By experiment, one obtains for Na3Li2AlSi2O8 (Cmce, powder, orthorhombic) a density of 2.7 g/cm³. By experiment, one obtains for CaTiSiO5 (titanite, specific gravity of mineral) a density of 3.5 g/cm³. By experiment, one obtains for PuF3 (P63/mmc) a density of 9.5 g/cm³. By experiment, one obtains for PbCuAl2(SO4)2(OH)6 (R-3m, osarizawaite, calculated from X-ray cell) a density of 4.2 g/cm³. Measurements on Hf (298 K) yield a density of 13 g/cm³. By experiment, one obtains for La5Si3 a density of 5.8 g/cm³. By experiment, one obtains for SiO2 (P42/mnm, stishovite (rutile structure), 298 K) a density of 4.3 g/cm³. Measurements on Na2B4O5(OH)4(H2O)8 (borax) yield a density of 1.7 g/cm³. By experiment, one obtains for Na2ZrSi6O15(H2O)3 (Pbcm, elpidite, calculated from X-ray cell) a density of 2.6 g/cm³. By experiment, one obtains for LaF3 a density of 6 g/cm³. Measurements on CuLu3.33Pb1.5S7 (monoclinic, calculated from X-ray cell) yield a density of 6.7 g/cm³. By experiment, one obtains for ZrB2 (hexagonal, hP3) a density of 6.1 g/cm³. Measurements on Lu2Fe17 (P63/mmc, Th2Ni17 type, X-ray density) yield a density of 8.5 g/cm³. Measurements on CaAl12O19 (P63/mmc, magnetoplumbite type) yield a density of 3.8 g/cm³. By experiment, one obtains for Ca5Si2O7(CO3)2 (tilleyite) a density of 2.8 g/cm³. By experiment, one obtains for Cu2ZnSnS4 (tetragonal, directly measured density) a density of 4.5 g/cm³. Measurements on Pb (cubic, specific gravity of mineral) yield a density of 11 g/cm³. By experiment, one obtains for KF(HF)2 a density of 2.1 g/cm³. By experiment, one obtains for CuSO4(H2O)5 (chalcanthite, 298 K) a density of 2.3 g/cm³. By experiment, one obtains for CuSbS2 (chalcostibite) a density of 5 g/cm³. Measurements on Mg (polycrystal, extruded, 99.9% purity) yield a density of 1.7 g/cm³. By experiment, one obtains for HfO2 (monoclinic, 298 K) a density of 10 g/cm³. By experiment, one obtains for Mg10Si3O14(OH)4 (Pnnm, superhydrous B, from X-ray cell) a density of 3.3 g/cm³. By experiment, one obtains for CsCdTbTe3 (orthorhombic, calculated from X-ray cell) a density of 5.9 g/cm³.